As measured, Y (hexagonal, adiabatic, 298 K) is found to have an elastic constant C12 of 28.5 GPa.

Cu (fcc) was studied experimentally, and its elastic constant C12 equals 121.4 GPa.

As measured, Cd is found to have an elastic constant C12 of 41 GPa.

SrO (298 K) was studied experimentally, and its elastic constant C12 equals 46 GPa.

As measured, BN (hexagonal) is found to have an elastic constant C12 of 150 GPa.

S (α) was studied experimentally, and its elastic constant C12 equals 2.99 GPa.

Si (Fd-3m, A4, adiabatic, 298 K) was studied experimentally, and its elastic constant C12 equals 63.94 GPa.

As measured, Al (isothermal, 293 K) is found to have an elastic constant C12 of 62.2 GPa.

InP (F-43m, zincblende, 300 K) was studied experimentally, and its elastic constant C12 equals 56.1 GPa.

As measured, Y is found to have an elastic constant C12 of 29.2 GPa.

As measured, NaF (Fm-3m, NaCl type, 298 K) is found to have an elastic constant C12 of 24 GPa.

O2 (γ, 54.3 K) was studied experimentally, and its elastic constant C12 equals 2.01 GPa.

As measured, Ti (hexagonal, 298 K) is found to have an elastic constant C12 of 92 GPa.

MnO (Fm-3m, NaCl structure) was studied experimentally, and its elastic constant C12 equals 114 GPa.

As measured, GaSe is found to have an elastic constant C12 of 30 GPa.

Ce (Fm-3m, γ) was studied experimentally, and its elastic constant C12 equals 10.2 GPa.